[measured] Ba2Co2Fe28O46 (X-type): saturation moment per atom = 0.59 μB
[measured] Fe16N2 (I4/mmm, α″, at unit-cell volume 205.8 A3): saturation moment per atom = 2.5 μB
[measured] Co (hexagonal): saturation moment per atom = 1.7 μB
[measured] Co (bulk metal, approximate): saturation moment per atom = 1.7 μB
[measured] NiFeAlO4 (Fd-3m, spinel, quenched from 1623 K, 0 K): saturation moment per atom = 0.06 μB
[measured] MnCr2S4 (Fd-3m, spinel, extrapolated to zero field, 1.5 K): saturation moment per atom = 0.17 μB
[measured] Co2TiGa (at 4.2 or 5 K): saturation moment per atom = 0.19 μB
[measured] Rh2CoSn (at 66 kOe, 4.2 K): saturation moment per atom = 0.61 μB
[measured] Fe (saturation value at 0 K, 0 K): saturation moment per atom = 2.2 μB
[measured] GdNi5 (P6/mmm, CaCu5 type): saturation moment per atom = 1 μB
[measured] MnV2O4 (spinel, 4.2 K): saturation moment per atom = 0.3 μB
[measured] SmCo4BH2.5: saturation moment per atom = 0.23 μB